Task: give the experimental result for Si3N4 (ceramic, engineering ceramic).
Answer: linear thermal expansion coefficient 3.2 10⁻⁶/K

Q: What linear thermal expansion coefficient has been measured for CuAu (disordered, fcc, 800 K)?
A: 19.4 10⁻⁶/K.

Q: What linear thermal expansion coefficient has been measured for NaBr (cubic)?
A: 42.52 10⁻⁶/K.

Q: What linear thermal expansion coefficient has been measured for Al2O3 (ceramic, nominal 99.9% Al2O3, typical value, 298 to 1273 K)?
A: 8 10⁻⁶/K.

Q: What linear thermal expansion coefficient has been measured for ZrO2 (ceramic)?
A: 10.1 10⁻⁶/K.

Task: give the experimental result for SiO2 (amorphous, vitreous silica, approximate mean, 298 to 573 K).
Answer: linear thermal expansion coefficient 0.5 10⁻⁶/K

Q: What linear thermal expansion coefficient has been measured for Mn3C?
A: 7 10⁻⁶/K.

Task: give the experimental result for Rb (Im-3m, bcc).
Answer: linear thermal expansion coefficient 88 10⁻⁶/K

Task: give the experimental result for In (face-centered tetragonal).
Answer: linear thermal expansion coefficient 32.4 10⁻⁶/K

Q: What linear thermal expansion coefficient has been measured for BiI3 (in the basal plane)?
A: 50 10⁻⁶/K.

Task: give the experimental result for (Mg0.30Fe0.68Ca0.02)2Si2O6 (orthopyroxene, mean from room temperature, along a).
Answer: linear thermal expansion coefficient 13.5 10⁻⁶/K

Task: give the experimental result for Au (273 to 373 K).
Answer: linear thermal expansion coefficient 14.59 10⁻⁶/K